Reported measurements

When Cu (polycrystal, cold-rolled textured sheet, along rolling direction) is measured, the Young's modulus is 137 GPa.
Researchers measured SiC (ceramic, ceramic grade SiC-2) and found that its Young's modulus is 410 GPa.